Measured properties

As measured, BN (cubic, liquid metal, in vacuum, with Pb, 973 K) is found to have a work of adhesion of 0.19 J/m².

As measured, Al2O3 (solid metal, in H2, with Cu, 1123 K) is found to have a work of adhesion of 0.475 J/m².

As measured, Al2O3 (ceramic, liquid Si, hydrogen atmosphere, with Si, 1723 K) is found to have a work of adhesion of 0.67 J/m².

SiO2 (solid metal, with Cu, 1273 K) was studied experimentally, and its work of adhesion equals 1.44 J/m².

CaF2 (liquid metal, in helium, with Cu, 1593 K) was studied experimentally, and its work of adhesion equals 0.3 J/m².

As measured, TiB2 (liquid metal, argon, with Ni) is found to have a work of adhesion of 2.22 J/m².

As measured, C (Fd-3m, diamond, liquid metal, with Ge, 1373 K) is found to have a work of adhesion of 0.145 J/m².

CaO (liquid metal, in Ar, with Fe) was studied experimentally, and its work of adhesion equals 0.806 J/m².